Laboratory data

| formula | work function [eV], lab-measured |
|---|---|
| Cd (W0 in W = W0 + alpha T, extrapolated to 0 K) | 4.1 |
| W (Im-3m, (100) face, bcc) | 4.82 |
| HoB4 (298 K) | 3.41 |